{"formula": "Na0.8Ca0.2Al1.2Si2.8O8 (plagioclase (oligoclase))", "source": "measured", "density [g/cm³]": 2.64}
{"formula": "ZnS (polycrystal, hot-pressed)", "source": "measured", "density [g/cm³]": 4.09}
{"formula": "RbPbBP2O8 (tetragonal, calculated from X-ray cell)", "source": "measured", "density [g/cm³]": 4.503}
{"formula": "Ni (cubic, 298 K)", "source": "measured", "density [g/cm³]": 8.911}
{"formula": "Al2O3 (polycrystal, α, commercial fibre, 99 wt% alumina)", "source": "measured", "density [g/cm³]": 3.95}
{"formula": "TiSi (Pnma, FeB type)", "source": "measured", "density [g/cm³]": 4.34}
{"formula": "CdPtCl6(H2O)3 (trigonal, 298 K)", "source": "measured", "density [g/cm³]": 2.882}
{"formula": "BN (hexagonal (h-BN))", "source": "measured", "density [g/cm³]": 2.29}
{"formula": "Na4TiZr2O4(CO3)4 (C2/c, sabinaite)", "source": "measured", "density [g/cm³]": 3.36}
{"formula": "HgS (hexagonal, red)", "source": "measured", "density [g/cm³]": 8.1}
{"formula": "Mg (polycrystal, >99% pure, annealed, 298 K)", "source": "measured", "density [g/cm³]": 1.74}
{"formula": "Na2SO4(H2O)10 (printed as relative density)", "source": "measured", "density [g/cm³]": 1.464}